compound	saturation moment per atom (measured) [μB]
Ho3Fe5O12 (garnet)	0.76
Ni0.897Ti0.103 (extrapolated to 0 K)	0.22